| composition | density [g/cm³], measured |
|---|---|
| Nd (P63/mmc, dhcp, 298 K) | 7 |
| K2UF6 (P-62m, β1, calculated from X-ray cell) | 5.1 |
| U2N3 (α, body-centered cubic, theoretical (full) density) | 11 |
| Mg (hexagonal, 160 K) | 1.8 |
| Pb3Zn3TeO6(PO4)2 (P321, trigonal, X-ray density) | 6.5 |
| Pd(CN)2(NH3)2 (P21/c, cis, monoclinic, calculated from X-ray cell) | 2.3 |
| NaMg3Cr6(Si6O18)(BO3)3(OH)4 (chromdravite, specific gravity, natural mineral) | 3.4 |
| Ni0.5Fe0.5 | 8.2 |
| Zr (α, 293 K) | 6.5 |
| SiO2 (amorphous, hydrolyzed SiCl4 silica (type III)) | 2.2 |
| Y2O3 (theoretical density) | 5 |
| K2SiF6 (Fm-3m, hieratite, K2PtCl6 type) | 2.8 |
| PbCO3 (cerussite, specific gravity of mineral) | 6.6 |
| Ag4MnSb2S6 (P21/c, samsonite, directly measured on mineral) | 5.5 |
| Gd3Ga5O12 (garnet, X-ray density, 298 K) | 7.1 |
| ZrSiO4 (zircon, zircon foundry sand, grain specific gravity) | 4.6 |
| FeTiO3 (R-3, ilmenite, natural mineral, specific gravity) | 4.7 |
| Fe2V4O13 (crystalline phase) | 3.1 |
| SiO2 (quartz, natural gem with fibrous inclusions) | 2.7 |
| Mg (polycrystal, 99.9% purity, melt deposited and extruded) | 1.7 |
| Ba2NaNb5O15 (293 K) | 5.3 |
| KNO3 (niter) | 2.1 |
| U (Im-3m, gamma, bcc, calculated from X-ray cell, 1078 K) | 18 |
| AlBr3 (P21/c) | 3.3 |
| PbSnS2 (Pnma, teallite, measured on mineral) | 6.4 |
| Rb4Cu8Ge3S12 (cubic, calculated from X-ray cell) | 3.6 |
| ZnO (given as specific gravity) | 5.7 |
| Ag8GeS6 (α, orthorhombic, experimental) | 6.2 |
| Sb2S3 (Pnma, stibnite, specific gravity of natural mineral) | 4.6 |
| Ca3Mn(SO4)(CO3)(OH)6(H2O)12 (P63, jouravskite, from X-ray cell) | 1.9 |
| WB (tetragonal, X-ray density) | 16 |
| Ag3SbS3 (pyrargyrite, mineral, listed as specific gravity) | 5.8 |